Experimental results

AmO2 (Fm-3m, polycrystal, fluorite, low-temperature Curie-Weiss region, for Am, 15 to 40 K) by measurement -> effective paramagnetic moment 1.3 μB
K2ReCl6 (value at 300 K, for Re, 300 K) by measurement -> effective paramagnetic moment 3.25 μB
Ni (from Curie-Weiss fit above Curie point, for Ni) by measurement -> effective paramagnetic moment 1.61 μB
K2PbCo(NO2)6 (low spin, for Co) by measurement -> effective paramagnetic moment 1.8 μB
FeSO4(H2O)7 (from molar susceptibility, diamagnetic correction neglected, for Fe) by measurement -> effective paramagnetic moment 5.22 μB
USn3 (Pm-3m, AuCu3 type, for U) by measurement -> effective paramagnetic moment 2.5 μB
Ni (from Curie constant above Curie point, for Ni) by measurement -> effective paramagnetic moment 1.61 μB
CoCl2 (for Co) by measurement -> effective paramagnetic moment 5.03 μB